{"formula": "PuBr3 (Cmcm, 298 K)", "source": "experimental", "formation enthalpy [kJ/mol]": -793}
{"formula": "SrCl2 (298 K)", "source": "experimental", "formation enthalpy [kJ/mol]": -828}
{"formula": "TiO (honquiite, 298.15 K)", "source": "experimental", "formation enthalpy [kJ/mol]": -542}
{"formula": "TiO (298 K)", "source": "experimental", "formation enthalpy [kJ/mol]": -519}
{"formula": "HgS (red, 298 K)", "source": "experimental", "formation enthalpy [kJ/mol]": -58}
{"formula": "TeO2 (298 K)", "source": "experimental", "formation enthalpy [kJ/mol]": -323}
{"formula": "Ni3Sn (LT, nominal composition Ni0.74Sn0.26, 298 K)", "source": "experimental", "formation enthalpy [kJ/mol]": -100}
{"formula": "ZrI3 (298 K)", "source": "experimental", "formation enthalpy [kJ/mol]": -397}
{"formula": "KAg(CN)2 (298.15 K)", "source": "experimental", "formation enthalpy [kJ/mol]": -16}
{"formula": "Mn3Si", "source": "experimental", "formation enthalpy [kJ/mol]": -137}
{"formula": "MnO (Fm-3m, NaCl type, 298 K)", "source": "experimental", "formation enthalpy [kJ/mol]": -385}
{"formula": "FeOOH (goethite (α))", "source": "experimental", "formation enthalpy [kJ/mol]": -562}
{"formula": "SiC (α, hexagonal)", "source": "experimental", "formation enthalpy [kJ/mol]": -70}
{"formula": "CaCN2 (R-3m, F5_1, 298 K)", "source": "experimental", "formation enthalpy [kJ/mol]": -351}
{"formula": "Ca(OH)2 (298 K)", "source": "experimental", "formation enthalpy [kJ/mol]": -984}
{"formula": "AuF3 (hexagonal)", "source": "experimental", "formation enthalpy [kJ/mol]": -364}